Experiment gives CuGaSe2 (I-42d, A exciton) an exciton binding energy of 16 meV.
Experiment gives InAs (F-43m, zincblende, exciton Rydberg) an exciton binding energy of 1.5 meV.
Experiments find that GaP has an exciton binding energy of 22 meV.
Experiment gives Cs3Cu2I5 (Pnma) an exciton binding energy of 490 meV.
Experiment gives GaP (direct exciton at zone centre, 4.2 K) an exciton binding energy of 9.5 meV.
Experiment gives Ga0.47In0.53As (film, from activation energy 1.6 meV taken as 3/4 of binding energy) an exciton binding energy of 2.1 meV.
Experiments find that InAs (low temperature) has an exciton binding energy of 1.25 meV.
Experiment gives ZnSe (at or below 4.2 K) an exciton binding energy of 19 meV.